## NaMnF3 (GdFeO3 type)
Experimental results
unit cell: a = 5.551 Å, b = 5.749 Å, c = 8.005 Å